According to lab measurements, Al2O3 (α) has a melting point of 2326 K.